Laboratory data

Task: give the experimental result for ZnO (P63mc, wurtzite, 4 K).
Answer: zone-centre LO phonon 70 meV